Experimental results

By experiment, one obtains for (NH4)2BeF4 (220 K) an elastic constant C12 of 13 GPa. Measurements on NaF (Fm-3m, NaCl structure, adiabatic, 4.2 K) yield an elastic constant C12 of 23 GPa. Measurements on ZnS (zincblende, 298 K) yield an elastic constant C12 of 64 GPa. By experiment, one obtains for MgAl2O4 (Fd-3m, spinel, natural crystal, adiabatic, before heat treatment, 723 K) an elastic constant C12 of 159 GPa. Measurements on Co (P63/mmc, hcp, 73 K) yield an elastic constant C12 of 165 GPa. Measurements on MnO (300 K) yield an elastic constant C12 of 112 GPa. Measurements on Cd (hexagonal) yield an elastic constant C12 of 40 GPa. Measurements on MgO (adiabatic, 296 K) yield an elastic constant C12 of 95 GPa. By experiment, one obtains for Fe (cubic) an elastic constant C12 of 135 GPa. Measurements on InAs yield an elastic constant C12 of 48 GPa. By experiment, one obtains for NaCl an elastic constant C12 of 12 GPa. Measurements on FeS2 (pyrite, 298 K) yield an elastic constant C12 of 31 GPa.